Values from experiment

According to lab measurements, Y6CrSi2S14 has a unit cell of a = 9.74 Å, c = 5.68 Å.

According to lab measurements, KH2PO4 has a unit cell of a = 7.452 Å.